Al2O3 (R-3c, sapphire, parallel orientation) was studied experimentally, and its band gap equals 8.0 eV.